Reported measurements

Experiment gives Fe (low temperature, T to 0 K) a saturation magnetisation of 2.202 T.

Experiments find that BaFe12O19 has a saturation magnetisation of 0.4775 T.

Experiments find that Fe (film, epitaxial 10 and 14 nm layers in multilayer) has a saturation magnetisation of 2.2 T.

Experiments find that Fe (Im-3m, film, bcc, typical value, oblique incidence evaporated) has a saturation magnetisation of 2.011 T.

Experiments find that YCo5 (P6/mmm, CaCu5 type, spontaneous polarisation Js, 298 K) has a saturation magnetisation of 1.06 T.

Experiments find that Co (hcp, 298 K) has a saturation magnetisation of 1.82 T.

Experiments find that Ni45Fe55 (film) has a saturation magnetisation of 1.6 T.

Experiments find that (CaO(Fe2O3)6)97(La2O3)3 (P63/mmc, magnetoplumbite) has a saturation magnetisation of 0.42 T.

Experiments find that Ba2Zn2Fe12O22 (Y-type hexagonal ferrite) has a saturation magnetisation of 0.28 T.

Experiments find that Fe0.502Co0.476V0.022 (49Fe-49Co-2V wt%, saturation induction, 298 K) has a saturation magnetisation of 2.4 T.

Experiments find that Ni0.6Co0.4 (fcc) has a saturation magnetisation of 1.16 T.

Experiments find that Fe (298 K) has a saturation magnetisation of 2.15 T.

Experiment gives Ni2MnGa (Heusler, 290 K) a saturation magnetisation of 0.603 T.

Experiments find that Fe56Co7Ni7Zr8Nb2B20 (amorphous, bulk metallic glass, annealed 300 s at 800 K) has a saturation magnetisation of 0.75 T.

Experiments find that ErFeO3 (orthoferrite (perovskite), weak net moment of canted antiferromagnet, 298 K) has a saturation magnetisation of 0.00817 T.

Experiments find that CrO2 (P42/mnm, powder, rutile, acicular submicron recording particles) has a saturation magnetisation of 0.46 T.

Experiments find that Fe0.9O (film, anomalous ferromagnetic-like off-stoichiometric sputtered film, antiferromagnetic in bulk, 298 K) has a saturation magnetisation of 0.251 T.

Experiments find that Eu2.5Ca0.5Si0.5Fe4.5O12 (Ia-3d, film, garnet, nominal composition, LPE film, 298 K) has a saturation magnetisation of 0.041 T.

Experiments find that Fe (99.5% engineering iron) has a saturation magnetisation of 2.15 T.

Experiment gives Ni0.81Fe0.19 (298 K) a saturation magnetisation of 1.09 T.

Experiment gives Y2.9La0.1Fe3.8Ga1.2O12 (film, garnet, epitaxial film, 298 K) a saturation magnetisation of 0.006 T.

Experiments find that Yb2.9Pr0.1Fe4Ga1O12 (film, garnet, epitaxial on (111) GGG, nominal composition) has a saturation magnetisation of 0.025 T.

Experiment gives BaFe12O19 (P63/mmc, magnetoplumbite, 298 K) a saturation magnetisation of 0.478 T.

Experiment gives Y3Fe4.67Al0.33O12 (Ia-3d, polycrystal, garnet) a saturation magnetisation of 0.12 T.

Experiments find that Ni (fcc) has a saturation magnetisation of 0.608 T.

Experiments find that Fe2O3 (gamma) has a saturation magnetisation of 0.503 T.

Experiments find that Dy (P63/mmc, hcp, low temperature) has a saturation magnetisation of 3.85 T.

Experiment gives Ni0.35Zn0.65Fe2O4 (polycrystal) a saturation magnetisation of 0.4 T.

Experiment gives Ni (Fm-3m, fcc) a saturation magnetisation of 0.617 T.

Experiments find that Gd2.34Tb0.66Fe5O12 (film) has a saturation magnetisation of 0.0137 T.